When Ni is measured, the heat of fusion is 18 kJ/mol.

Researchers measured U0.8Pu0.2O2 and found that its heat of fusion is 77 kJ/mol.

When YF3 is measured, the heat of fusion is 28 kJ/mol.

When NaF is measured, the heat of fusion is 34 kJ/mol.